Reported measurements

Measurements on Cu4Fe5S8 (haycockite) yield a unit cell of a = 10.71 Å, b = 10.73 Å, c = 31.63 Å.
Measurements on Mo2Hf (Fd-3m, η, MgCu2 type) yield a unit cell of a = 7.55 Å.
By experiment, one obtains for TlTmS2 (monoclinic, unique axis c) a unit cell of a = 6.93 Å, b = 15.93 Å, c = 4.01 Å.
Measurements on ZnO (P63mc, wurtzite, 298 K) yield a unit cell of a = 3.24 Å, c = 5.19 Å.
Measurements on FeGeNi (P63/mmc, Ni2In type) yield a unit cell of a = 4.02 Å, c = 5.08 Å.
Measurements on Fe3C (cementite, slowly cooled) yield a unit cell of a = 4.52 Å, b = 5.09 Å, c = 6.74 Å.
Measurements on BaTi2Fe4O11 (R-type hexagonal ferrite) yield a unit cell of a = 5.85 Å, c = 13.61 Å.
Measurements on CsInSnSe4 (orthorhombic) yield a unit cell of c = 12.77 Å.